Reported measurements

formula, source, Schottky barrier for holes [eV]
"ZnSe (interface Fermi level relative to valence band maximum, with Al)", experimental, 1.94
"C (diamond, p-type, with Au, 300 K)", experimental, 1.71